Laboratory data

formula & method & formation enthalpy [kJ/mol] \\
\hline
Nb2N (hexagonal) & experiment & -255.8 \\
CaSiO3 (wollastonite, 298.15 K) & experiment & -1635.2 \\